formula	refractive index (lab-measured)
Tl2Ni(SO4)2(H2O)6 (at 589 nm, least principal value)	1.6